Laboratory data

Si (for Co-H complex) by measurement -> defect level below the conduction band 0.39 eV
Si (donor, substitutional, hydrogenated sample, for Rh) by measurement -> defect level below the conduction band 0.54 eV
Si (acceptor, defect configuration uncertain, for Ag) by measurement -> defect level below the conduction band 0.54 eV
RbI (donor, thermal dissociation energy W from exp(-W/2kT), additively coloured crystal, for F centre) by measurement -> defect level below the conduction band 1.3 eV
SiC (4H, 0/- transition, cubic site, semi-insulating, for C vacancy with H, 77 K) by measurement -> defect level below the conduction band 1.36 eV
Si (donor, for Mg) by measurement -> defect level below the conduction band 0.11 eV
Si (acceptor, substitutional, one of two acceptor levels, for Co) by measurement -> defect level below the conduction band 0.217 eV
SmS (Fm-3m, NaCl type, donor, excess Sm2+ off regular sites, perhaps in S vacancies, semiconducting phase, heavily defective, for Sm) by measurement -> defect level below the conduction band 0.045 eV
SiC (P63mc, 4H, deep donor, substitutional, for V) by measurement -> defect level below the conduction band 1.6 eV
Si (donor, substitutional, ionisation energy, for As) by measurement -> defect level below the conduction band 0.054 eV
Si (double donor, singly ionized charge state, substitutional, thermal emission activation energy, for S) by measurement -> defect level below the conduction band 0.587 eV
InP (Fe-related electron trap, thermal emission activation energy, n-type, for Fe) by measurement -> defect level below the conduction band 0.52 eV
GaP (deep donor, O on P site, for O) by measurement -> defect level below the conduction band 0.89 eV
GaAs (E3 trap, apparent activation energy, suggested identity, for As vacancy-As interstitial pair) by measurement -> defect level below the conduction band 0.3 eV
SiC (P63mc, 6H, acceptor, V3 centre, for V) by measurement -> defect level below the conduction band 0.7 eV
Si (S+ level (singly ionised sulfur), donor, thermal emission activation energy, for S) by measurement -> defect level below the conduction band 0.53 eV
Si (donor, substitutional, 1s(A1) ground state, for Bi) by measurement -> defect level below the conduction band 0.071 eV
Si (donor (0/+), interstitial Ti, assignment aided by calculation, for TiH3 complex) by measurement -> defect level below the conduction band 0.38 eV
Si (for Cr) by measurement -> defect level below the conduction band 0.23 eV
Ge (donor, optical ionisation energy, for P, 4.2 K) by measurement -> defect level below the conduction band 0.0128 eV
C (diamond, donor, single substitutional, approximate, for N) by measurement -> defect level below the conduction band 1.7 eV
Si (acceptor, fourfold coordinated (FFC) configuration, for trivacancy) by measurement -> defect level below the conduction band 0.075 eV
ZnO (wurtzite, donor, for O vacancy) by measurement -> defect level below the conduction band 0.3 eV
SiC (P63mc, 6H, donor, optical ionisation energy, one of three inequivalent sites, for N) by measurement -> defect level below the conduction band 0.137 eV